Reported measurements

[measured] ZrSiO4 (zircon, single crystal or low-porosity sintered, 673 K): thermal conductivity = 5.02 W/(m K)
[measured] ZrB2 (typical value, 873.2 K): thermal conductivity = 66 W/(m K)
[measured] Na (293 K): thermal conductivity = 134 W/(m K)
[measured] LaCrO3 (700 K): thermal conductivity = 2.51 W/(m K)
[measured] NaCl (Fm-3m, rock salt, 303 K): thermal conductivity = 6.28 W/(m K)
[measured] TiAl2O5 (298 K): thermal conductivity = 3.4 W/(m K)
[measured] PrRh4.8B2 (microcrystal, layered structure): thermal conductivity = 1.39 W/(m K)
[measured] MgO (250 K): thermal conductivity = 73 W/(m K)
[measured] Fe0.5Ni0.5Sb3 (Im-3, skutterudite, lattice part, approximate): thermal conductivity = 3 W/(m K)
[measured] Al2O3 (ceramic, 99.9% pure, 293 K): thermal conductivity = 31 W/(m K)
[measured] Pr: thermal conductivity = 11.72 W/(m K)
[measured] Al2O3: thermal conductivity = 28 W/(m K)
[measured] Al6Si2O13 (mullite, 298 K): thermal conductivity = 6.5 W/(m K)
[measured] Zr (crystal bar, 297 K): thermal conductivity = 21.1 W/(m K)
[measured] Be (polycrystal, grades I-70-H and I-220-H, 298 K): thermal conductivity = 216 W/(m K)
[measured] CaO (ceramic, corrected to zero porosity, 373 K): thermal conductivity = 15.24 W/(m K)
[measured] MgAl2O4 (Fd-3m, spinel, 0% porosity, 373 K): thermal conductivity = 14.6 W/(m K)
[measured] Ag (fcc, 800 K): thermal conductivity = 397 W/(m K)
[measured] V (Im-3m, bcc, 300 K): thermal conductivity = 30.7 W/(m K)
[measured] Al2O3 (298 K): thermal conductivity = 34.6 W/(m K)
[measured] Os (P63/mmc, hcp): thermal conductivity = 86.2 W/(m K)
[measured] Al2O3 (ceramic, 99.5% pure, 533 K): thermal conductivity = 20.8 W/(m K)
[measured] Cu (293 K): thermal conductivity = 391 W/(m K)
[measured] NaCl (Fm-3m, rock salt, 373 K): thermal conductivity = 4.849 W/(m K)
[measured] Au (298 K): thermal conductivity = 310.8 W/(m K)
[measured] SiO2 (quartz, along c, 323 K): thermal conductivity = 9.4 W/(m K)
[measured] PbTe (n-type, doped with 0.03 mol% PbI2, 473 K): thermal conductivity = 1.95 W/(m K)
[measured] MgCl2(H2O)6 (363 K): thermal conductivity = 0.695 W/(m K)
[measured] Ge0.99Mn0.01Te (1.2e+21 carriers per cm³, approximate, read from a figure, 100 K): thermal conductivity = 6 W/(m K)
[measured] Re (1200 K): thermal conductivity = 46 W/(m K)
[measured] Al (673 K): thermal conductivity = 237 W/(m K)
[measured] Ti2AlN (lattice part, defective sample with RRR 2.8, 298 K): thermal conductivity = 11 W/(m K)